TiO2 (P42/mnm, rutile) was studied experimentally, and its Poisson's ratio equals 0.278.
Ir (Fm-3m, fcc) was studied experimentally, and its Poisson's ratio equals 0.26.
Mg2SiO4 (isotropic average from elastic moduli, 1700 K) was studied experimentally, and its Poisson's ratio equals 0.254.
BeO (ceramic) was studied experimentally, and its Poisson's ratio equals 0.26.
U (α) was studied experimentally, and its Poisson's ratio equals 0.2.
CaCO3 (R-3c, calcite, isotropic average) was studied experimentally, and its Poisson's ratio equals 0.31.
Ir (298 K) was studied experimentally, and its Poisson's ratio equals 0.28.
As measured, KMgF3 (Pm-3m, perovskite, Hill average of single-crystal constants, 293 K) is found to have a Poisson's ratio of 0.233.
Si3N4 (ceramic, hot-pressed engineering ceramic) was studied experimentally, and its Poisson's ratio equals 0.3.
As measured, Fe (bcc, transverse strain along cube axis; derived from single-crystal elastic constants, along [100]) is found to have a Poisson's ratio of 0.37.
As measured, InP (F-43m, zincblende, stress and transverse strain within {111} plane, from measured elastic constants, 300 K) is found to have a Poisson's ratio of 0.369.
C (Fd-3m, diamond, nu21, single-crystal orientation value, along [100]) was studied experimentally, and its Poisson's ratio equals 0.104.